{"formula": "Ge2Sb2Te5 (film, fcc, nanocrystalline, ALD-grown at 130 C)", "source": "experimental", "density [g/cm³]": 6.2}
{"formula": "Fe2SnS4 (I41/a, distorted inverse spinel, X-ray density)", "source": "experimental", "density [g/cm³]": 4.3}
{"formula": "LaAlO3 (Th-doped, up to 2%)", "source": "experimental", "density [g/cm³]": 6.5}
{"formula": "PaCl4 (tetragonal)", "source": "experimental", "density [g/cm³]": 4.7}
{"formula": "Pt0.8987Ir0.1013", "source": "experimental", "density [g/cm³]": 22}
{"formula": "SiO2 (low-temperature quartz)", "source": "experimental", "density [g/cm³]": 2.6}
{"formula": "B12As2 (rhombohedral)", "source": "experimental", "density [g/cm³]": 3.6}
{"formula": "PuC (Fm-3m, NaCl type)", "source": "experimental", "density [g/cm³]": 14}
{"formula": "Cs2ZnGe3Se8 (orthorhombic, X-ray density)", "source": "experimental", "density [g/cm³]": 4.6}
{"formula": "Pu (Im-3m, ε, bcc, calculated from X-ray cell, 763 K)", "source": "experimental", "density [g/cm³]": 17}
{"formula": "Ce2O3 (P-3m1, D5_2 type, trigonal)", "source": "experimental", "density [g/cm³]": 6.9}
{"formula": "PtS2 (298 K)", "source": "experimental", "density [g/cm³]": 7.7}
{"formula": "Mn (cubic, marked variable, 298 K)", "source": "experimental", "density [g/cm³]": 7.4}
{"formula": "TiO2 (theoretical (fully dense))", "source": "experimental", "density [g/cm³]": 4.2}
{"formula": "CdTe (polycrystal, hot-pressed)", "source": "experimental", "density [g/cm³]": 5.8}
{"formula": "Ga4SnSe7 (monoclinic)", "source": "experimental", "density [g/cm³]": 5}
{"formula": "Al2O3 (ceramic, 99.9% pure, 298 K)", "source": "experimental", "density [g/cm³]": 4}
{"formula": "HfC (Fm-3m, NaCl type, X-ray density)", "source": "experimental", "density [g/cm³]": 13}
{"formula": "H2O (amorphous, high density amorphous ice, recovered to atmospheric pressure after compression at 77 K)", "source": "experimental", "density [g/cm³]": 1.2}
{"formula": "ZrSiO4 (zircon)", "source": "experimental", "density [g/cm³]": 4.6}
{"formula": "BaSiF6 (listed as specific gravity)", "source": "experimental", "density [g/cm³]": 4.3}
{"formula": "NaAlO2 (Pna21, orthorhombic)", "source": "experimental", "density [g/cm³]": 2.8}
{"formula": "NaCl (solid at melting point, 1077 K)", "source": "experimental", "density [g/cm³]": 1.9}
{"formula": "Nb (298 K)", "source": "experimental", "density [g/cm³]": 8.6}
{"formula": "Mn (bcc)", "source": "experimental", "density [g/cm³]": 7.4}
{"formula": "Si3N4 (Fd-3m, γ, spinel)", "source": "experimental", "density [g/cm³]": 4}
{"formula": "K0.803Tl0.197Al(SO4)2(H2O)12 (298.7 K)", "source": "experimental", "density [g/cm³]": 1.9}
{"formula": "KAuBr4", "source": "experimental", "density [g/cm³]": 4.8}
{"formula": "K2SnF6(H2O) (monoclinic)", "source": "experimental", "density [g/cm³]": 3}
{"formula": "TiN (theoretical density)", "source": "experimental", "density [g/cm³]": 5.4}
{"formula": "(NH4)2PdCl4 (298 K)", "source": "experimental", "density [g/cm³]": 2.2}
{"formula": "LaB6", "source": "experimental", "density [g/cm³]": 4.7}